Laboratory data

Q: What refractive index has been measured for K5Ce(SO4)4 (at 488 nm, least principal value)?
A: 1.554.